## Ni
Lab-measured results
bulk modulus: 176 GPa

## NiFe2O4 (polycrystal, adiabatic, 298 K)
Lab-measured results
bulk modulus: 187.7 GPa

## Ca3Fe2(SiO4)3 (andradite, adiabatic)
Lab-measured results
bulk modulus: 157 GPa

## Xe (Fm-3m, fcc, low temperature)
Lab-measured results
bulk modulus: 3.64 GPa

## GaP (from single-crystal elastic constants, 300 K)
Lab-measured results
bulk modulus: 88.8 GPa

## Pb (cubic, 300 K)
Lab-measured results
bulk modulus: 44.7 GPa

## Be (298 K)
Lab-measured results
bulk modulus: 109 GPa

## KAlSi3O8 (microcline, adiabatic, 298 K)
Lab-measured results
bulk modulus: 55.4 GPa

## Bi2Sr2CaCu2O8 (85 K superconductor)
Lab-measured results
bulk modulus: 58.8 GPa

## La
Lab-measured results
bulk modulus: 24.5 GPa

## U (Cmcm, α)
Lab-measured results
bulk modulus: 113 GPa

## Ag (298 K)
Lab-measured results
bulk modulus: 98.8 GPa

## Nb (from single-crystal elastic constants, 643 K)
Lab-measured results
bulk modulus: 158.8 GPa

## Yb2BaCuO5
Lab-measured results
bulk modulus: 170 GPa

## FeAl2O4
Lab-measured results
bulk modulus: 211 GPa

## Pb (Fm-3m, fcc, 298 K)
Lab-measured results
bulk modulus: 45 GPa

## PbTiO3 (tetragonal perovskite, Birch-Murnaghan fit with K0' fixed at 4, 298 K)
Lab-measured results
bulk modulus: 82.4 GPa

## CdTe
Lab-measured results
bulk modulus: 42.1 GPa

## Ga2O3 (C2/m, β)
Lab-measured results
bulk modulus: 185 GPa

## HfW2O8 (α, 430 K)
Lab-measured results
bulk modulus: 48 GPa

## Ag (adiabatic, 700 K)
Lab-measured results
bulk modulus: 94 GPa

## Nb (bcc)
Lab-measured results
bulk modulus: 170.3 GPa

## CaF2 (Fm-3m, fluorite, adiabatic, from single-crystal elastic constants, 298 K)
Lab-measured results
bulk modulus: 84.5 GPa

## Mg3Al2Si3O12 (pyrope, isothermal)
Lab-measured results
bulk modulus: 171 GPa